- Sr8La2(PO4)4(SiO4)2F2 (P63/m, powder, apatite): unit cell (experimental) a = 9.735 Å, c = 7.281 Å
- MnO (fcc, 1773 K): unit cell (experimental) a = 4.552 Å
- GaP (300 K): unit cell (experimental) a = 5.44 Å
- Ca4Mn3Si8O20(OH)6(H2O)2 (orlymanite): unit cell (experimental) a = 9.6 Å, c = 35.92 Å
- KFe3AlSi3O10(OH)2 (1M mica): unit cell (experimental) b = 9.33 Å
- BaFe12O19 (film, M-type hexaferrite, LPE film on sapphire, 298 K): unit cell (experimental) c = 23.23 Å
- CoO (Fm-3m, rock salt): unit cell (experimental) a = 4.25 Å
- TiOF2 (Pm-3m, cubic): unit cell (experimental) a = 3.798 Å
- Se (hexagonal, 299 K): unit cell (experimental) a = 4.364 Å, c = 4.959 Å
- Mo2C (hexagonal): unit cell (experimental) a = 3.03 Å, c = 4.74 Å
- BeO (P63mc, wurtzite): unit cell (experimental) a = 2.7 Å, c = 4.38 Å
- NbCoSb (F-43m, polycrystal, half-Heusler, hot pressed at 1100 C, trace Nb3Sb): unit cell (experimental) a = 5.896 Å
- Li2BeSiO4 (γ, quenched from 1100 C): unit cell (experimental) a = 6.853 Å, b = 6.927 Å, c = 6.125 Å
- CdS: unit cell (experimental) a = 4.14 Å
- Li5SiN3 (cubic): unit cell (experimental) a = 9.46 Å
- YNi5 (P6/mmm, D2d): unit cell (experimental) a = 4.867 Å, c = 3.973 Å
- Cu3SbS4 (298 K): unit cell (experimental) a = 5.38 Å
- Th(MoO4)2 (β (orthorhombic, low-temperature)): unit cell (experimental) b = 10.3 Å
- K3Bi (P63/mmc, Na3As type, low-temperature phase, below 673 K): unit cell (experimental) a = 6.178 Å
- U3O8 (β, orthorhombic): unit cell (experimental) a = 7.05 Å, b = 11.42 Å, c = 8.29 Å
- Ni12P5 (I4/m, LT, Ni12P5 type): unit cell (experimental) c = 5.07 Å
- MgSiO3 (orthorhombic perovskite): unit cell (experimental) a = 4.775 Å, b = 4.929 Å, c = 6.897 Å
- YTe (Fm-3m, NaCl type, 298 K): unit cell (experimental) a = 6.098 Å
- Fe0.1Cu0.9 (Fm-3m, powder, fcc, ball-milled, nanocrystalline metastable solid solution): unit cell (experimental) a = 3.621 Å
- Co (293 K): unit cell (experimental) a = 2.507 Å, c = 4.069 Å
- P3N5 (monoclinic): unit cell (experimental) b = 5.886 Å
- Li3TaO4 (β (low-temperature)): unit cell (experimental) b = 8.516 Å
- LaOBr (P4/nmm, PbFCl type): unit cell (experimental) a = 4.145 Å, c = 7.359 Å
- Cu11Sb2 (P63/mmc, η (A3)): unit cell (experimental) a = 2.68 Å, c = 4.32 Å
- Fe0.5Cu0.5 (Fm-3m, powder, fcc, ball-milled, nanocrystalline metastable solid solution): unit cell (experimental) a = 3.645 Å
- LaFe4Al8 (I4/mmm, ThMn12 type): unit cell (experimental) a = 8.82 Å
- Ca(OH)2 (hexagonal): unit cell (experimental) c = 4.906 Å